Values from experiment

## LiF (twice Arrhenius slope, vacancy pairs neglected)
Lab-measured results
Schottky defect formation energy: 2.45 eV

## NaF (Fm-3m, NaCl structure)
Lab-measured results
Schottky defect formation energy: 2.42 eV

## TlCl
Lab-measured results
Schottky defect formation energy: 1.36 eV

## NaI
Lab-measured results
Schottky defect formation energy: 1.84 eV

## KBr (analysed with dislocation model)
Lab-measured results
Schottky defect formation energy: 2.33 eV

## KCl (Fm-3m, NaCl type)
Lab-measured results
Schottky defect formation energy: 2.5 eV

## NaCl (tabulated as vacancy formation enthalpy)
Lab-measured results
Schottky defect formation energy: 2.5 eV

## PbS (singly charged vacancy pair)
Lab-measured results
Schottky defect formation energy: 1.75 eV

## LiCl
Lab-measured results
Schottky defect formation energy: 2.12 eV

## CdS
Lab-measured results
Schottky defect formation energy: 2.7 eV

## CsCl (Pm-3m, CsCl type, per Schottky pair)
Lab-measured results
Schottky defect formation energy: 1.86 eV

## LiCl (583 to 843 K)
Lab-measured results
Schottky defect formation energy: 2.12 eV

## KCl
Lab-measured results
Schottky defect formation energy: 2.5 eV

## LiF (includes vacancies bound in neutral pairs)
Lab-measured results
Schottky defect formation energy: 2.45 eV

## CsCl (β, 553 to 733 K)
Lab-measured results
Schottky defect formation energy: 1.86 eV

## KBr
Lab-measured results
Schottky defect formation energy: 2.37 eV